Measured properties

Q: What formation enthalpy has been measured for TaCl4?
A: -172.6 kcal/mol.

Q: What formation enthalpy has been measured for Cu3P (298 K)?
A: -30.82 kcal/mol.

Task: give the experimental result for CoBr2(NH3) (298 K).
Answer: formation enthalpy -85.1 kcal/mol

Q: What formation enthalpy has been measured for Mn(OH)3 (298 K)?
A: -212 kcal/mol.

Task: give the experimental result for Ba(BrO3)2(H2O) (298 K).
Answer: formation enthalpy -252.1 kcal/mol

Q: What formation enthalpy has been measured for VS (298 K)?
A: -45 kcal/mol.

Q: What formation enthalpy has been measured for NiBr2 (298 K)?
A: -50.7 kcal/mol.

Q: What formation enthalpy has been measured for GdCl3 (α, 298 K)?
A: -245.5 kcal/mol.

Task: give the experimental result for Sr(ClO4)2.
Answer: formation enthalpy -184.19 kcal/mol

Q: What formation enthalpy has been measured for InS (298 K)?
A: -33.6 kcal/mol.

Task: give the experimental result for SiO2.
Answer: formation enthalpy -217.3 kcal/mol

Q: What formation enthalpy has been measured for Mg3Bi2 (298 K)?
A: -30.3 kcal/mol.

Task: give the experimental result for BiCl3 (298 K).
Answer: formation enthalpy -91 kcal/mol

Q: What formation enthalpy has been measured for UB12 (298 K)?
A: -103.5 kcal/mol.

Task: give the experimental result for Ag2S (β, argentite, 298 K).
Answer: formation enthalpy -7.02 kcal/mol

Q: What formation enthalpy has been measured for KCl (Fm-3m, NaCl type, 298 K)?
A: -104.4 kcal/mol.

Q: What formation enthalpy has been measured for Ba(BrO3)2 (298 K)?
A: -171.65 kcal/mol.

Task: give the experimental result for HPO3.
Answer: formation enthalpy -227 kcal/mol

Q: What formation enthalpy has been measured for Ca3Al2(SiO4)3 (grossular, 298 K)?
A: -1587.8 kcal/mol.

Task: give the experimental result for NH3OHNO3 (solid).
Answer: formation enthalpy -87.7 kcal/mol

Q: What formation enthalpy has been measured for NH2OH(HCl) (solid, 298 K)?
A: -74 kcal/mol.

Q: What formation enthalpy has been measured for Fe3O4 (spinel, 298 K)?
A: -267 kcal/mol.

Task: give the experimental result for TaCl4 (298 K).
Answer: formation enthalpy -168 kcal/mol

Q: What formation enthalpy has been measured for Na2B4O7 (polycrystal, 298 K)?
A: -783.2 kcal/mol.